Laboratory data

| composition | unit cell, experimental |
|---|---|
| SrSeO4 (monazite type) | a = 7.101 Å, b = 7.34 Å, c = 6.874 Å |
| Cu11Sb4 | a = 5.51 Å, c = 8.71 Å |
| Ti2AlN0.82 (H phase) | a = 2.987 Å, c = 13.622 Å |
| (NH4)2UF6 (γ, orthorhombic) | a = 4.05 Å, b = 7.03 Å, c = 11.76 Å |
| ZnGeP2 (I-42d, chalcopyrite) | a = 5.47 Å, c = 10.73 Å |
| ZrZn2 (Fd-3m, MgCu2 type (C15)) | a = 7.394 Å |
| Zn4Si2O7(OH)2 | b = 10.75 Å, c = 5.08 Å |
| Cu2Cd0.5Mn0.5GeSe4 (wurtz-stannite) | a = 8.025 Å, b = 6.859 Å, c = 6.573 Å |